Reported measurements

- Si0.8N0.2 (amorphous, film, plasma-deposited from SiH4 and NH3): band gap (measured) 2.1 eV
- Al2O3 (film, approximate): band gap (measured) 8.0 eV